Reported measurements

compound, source, density [g/cm³]
"CaMn3Al2(PO4)4(OH)2(H2O)8 (whiteite-(CaMnMn), monoclinic)", measured, 2.8